Laboratory data

By experiment, one obtains for InCrO3 (orthorhombic) a unit cell of a = 5.17 Å, b = 5.355 Å, c = 7.543 Å.
By experiment, one obtains for Sb (R-3m, A7, 293 K) a unit cell of a = 4.299 Å, c = 11.251 Å.